NbCl5 (monoclinic) was studied experimentally, and its density equals 2.8 g/cm³. As measured, Te (hexagonal, 300 K) is found to have a density of 6.3 g/cm³. FeAl (B2) was studied experimentally, and its density equals 5.6 g/cm³. Bi2Te3 (R-3m, tetradymite structure, from X-ray cell) was studied experimentally, and its density equals 7.9 g/cm³. U (β, 993 K) was studied experimentally, and its density equals 18 g/cm³. NiSO4(H2O)6 (C2/c, β, monoclinic) was studied experimentally, and its density equals 2.1 g/cm³. SrBr2(H2O)6 (hexagonal) was studied experimentally, and its density equals 2.4 g/cm³. As measured, Na2B5O8(OH)(H2O) (biringuccite) is found to have a density of 2.3 g/cm³.